Researchers measured Mg3Si2O5(OH)4 (clinochrysotile) and found that its unit cell is a = 5.34 Å, b = 9.2 Å, c = 14.65 Å.
When K3Mn(CN)6 (MDO2 monoclinic, crystals show stacking disorder) is measured, the unit cell is a = 7.087 Å, b = 10.502 Å, c = 8.436 Å.